Experimental results

As measured, Pr2O3 (apparent, from Richardson plot) is found to have a work function of 2.8 eV.
As measured, W is found to have a work function of 4.48 eV.